{"formula": "Sn (4d5/2, for Sn)", "source": "measured", "core-level binding energy [eV]": 24.6}
{"formula": "BaO (3d5/2, for Ba)", "source": "measured", "core-level binding energy [eV]": 779.85}
{"formula": "WSe2 (film, 2H, 3d5/2, for Se)", "source": "measured", "core-level binding energy [eV]": 54.5}
{"formula": "Zn (3s, relative to vacuum level (work function added), for Zn)", "source": "measured", "core-level binding energy [eV]": 144.18}
{"formula": "Se (3p1/2, for Se)", "source": "measured", "core-level binding energy [eV]": 167}
{"formula": "K3MoCl6 (Mo 3d5/2, for Mo)", "source": "measured", "core-level binding energy [eV]": 230}
{"formula": "Cu3BiS3 (2s, after surface cleaning, for S)", "source": "measured", "core-level binding energy [eV]": 225.84}
{"formula": "Na3PdF6 (1s, for Na)", "source": "measured", "core-level binding energy [eV]": 1072.7}
{"formula": "SnO (film, tetragonal, 3d5/2, for Sn)", "source": "measured", "core-level binding energy [eV]": 486.08}
{"formula": "SnO2 (film, 3d3/2, for Sn)", "source": "measured", "core-level binding energy [eV]": 494.79}
{"formula": "Mo (4p3/2, for Mo)", "source": "measured", "core-level binding energy [eV]": 35.3}
{"formula": "V2O5 (powder, orthorhombic, 2p3/2, C 1s reference at 284.5 eV, annealed at 350 C, for V)", "source": "measured", "core-level binding energy [eV]": 517.6}